formula & method & longitudinal speed of sound [km/s] \\
\hline
GaSb (along [100], 293 K) & experiment & 3.96 \\
BN (F-43m, zinc blende, derived from elastic constants, along [100], 300 K) & experiment & 15.4 \\
SiC (ceramic, armour-grade tile, density 3.154 g/cm3) & experiment & 12 \\
AgBr (low temperature, LA phonon velocity near zone centre) & experiment & 3.06 \\
Cu (quasi-isotropic, 298 K) & experiment & 4.678 \\
Al2SiO4F2 (topaz) & experiment & 9.55 \\
KCl (along [110], 298 K) & experiment & 3.89 \\
TiO2 (P42/mnm, polycrystal, rutile, Hill average from single-crystal data) & experiment & 9.26 \\
Ag & experiment & 3.7 \\
CdSe (piezoelectrically active mode, 300 K) & experiment & 3.86 \\
Fe2SiO4 (Pnma, olivine, Hill average of single-crystal constants, 298 K) & experiment & 6.839 \\
KAlSi3O8 (K-feldspar, isotropic average, natural mineral) & experiment & 5.88 \\